Measured properties

Researchers measured (XeF6)(SbF5)2 and found that its melting point is 108 °C. When CaI2 is measured, the melting point is 777 °C. When TiN (Fm-3m, B1) is measured, the melting point is 2950 °C. Researchers measured HgI2 (yellow) and found that its melting point is 250 °C. Researchers measured SnTa2Cl12 and found that its melting point is 239 °C. When NaSn16Pb2BiTe20 (polycrystal, cubic) is measured, the melting point is 820 °C. Researchers measured Os and found that its melting point is 3025 °C. Researchers measured Dy and found that its melting point is 1410 °C. When Al2O3 (ruby, Cr-doped (ruby)) is measured, the melting point is 2040 °C. When NiGe is measured, the melting point is 850 °C. When Ca2Be3O5 (cubic) is measured, the melting point is 1380 °C. When AlAs (F-43m, zincblende, under 1 atm) is measured, the melting point is 1740 °C.